composition, source, formation enthalpy [kJ/mol]
TeF4 (298 K), experimental, -1032.2
CrCl2 (298 K), experimental, -411
UO3 (298.15 K), experimental, -1223
"CaCO3 (Pnma, aragonite, assessed for consistency with phase equilibria, 298 K)", experimental, -1207.4
NbC (298 K), experimental, -140.7
"AuSn2 (ε, 273 K)", experimental, -42.43
Mg3N2 (298 K), experimental, -463.2
"La2O3 (A, 298 K)", experimental, -1791.6